Laboratory data

According to lab measurements, Ba2FeMoO6 (I4/mmm, tetragonal double perovskite, at room temperature, not the low-temperature moment, for Fe, 290 K) has an ordered moment of 0.38 μB.
In the laboratory, Pd2MnIn (disordered, for Mn) shows an ordered moment of 4.3 μB.
In the laboratory, ErBa2Cu3O7 (powder, for Er) shows an ordered moment of 4.9 μB.
In the laboratory, Fe (Fm-3m, fcc, precipitate particles in fcc matrix, low temperature, for Fe) shows an ordered moment of 0.7 μB.
In the laboratory, BaNi2(AsO4)2 (for Ni, along b) shows an ordered moment of 2 μB.
According to lab measurements, Mn2Sb0.7As0.3 (powder, tetragonal, Mn(I) site, antiferromagnetic state, for Mn, 298 K) has an ordered moment of 2.3 μB.
According to lab measurements, ZnV2O4 (for V) has an ordered moment of 0.8 μB.
In the laboratory, FeBr2 (CdI2 type, for Fe) shows an ordered moment of 4.4 μB.